ZrC (293 K) was studied experimentally, and its resistivity equals 62 μΩ cm. Ti8O15 (electrical conductivity, 298 K) was studied experimentally, and its resistivity equals 40000 μΩ cm. As measured, Cr2N (hexagonal) is found to have a resistivity of 76 μΩ cm. As measured, Ni (1073 K) is found to have a resistivity of 40 μΩ cm.